Measurements on RbH2AsO4 yield an elastic constant C12 of -19 GPa.

Measurements on Bi2ZnB2O7 (orthorhombic, 298 K) yield an elastic constant C12 of 74 GPa.

Measurements on AgCl (Fm-3m, NaCl type, adiabatic, 300 K) yield an elastic constant C12 of 36 GPa.

By experiment, one obtains for KNbO3 (constant electric field, 298 K) an elastic constant C12 of 102 GPa.

By experiment, one obtains for Gd3Sc2Ga3O12 (Ia-3d, garnet) an elastic constant C12 of 105 GPa.

Measurements on GaAs (adiabatic, n-type 1e16 to 1e18 cm-3, median of measurements, 300 K) yield an elastic constant C12 of 54 GPa.

Measurements on SrTiO3 (Pm-3m, cubic perovskite, 295 K) yield an elastic constant C12 of 102 GPa.

Measurements on CdS (hexagonal, adiabatic, 300 K) yield an elastic constant C12 of 52 GPa.

By experiment, one obtains for (Pb0.94Sr0.06)(Ti0.47Zr0.53)O3 (ceramic, poled ceramic, constant field) an elastic constant C12 of 78 GPa.

By experiment, one obtains for ZnSe (F-43m, zinc blende) an elastic constant C12 of 51 GPa.

By experiment, one obtains for ZnSe (cubic) an elastic constant C12 of 50 GPa.

By experiment, one obtains for CaMgSi2O6 (diopside, 298 K) an elastic constant C12 of 84 GPa.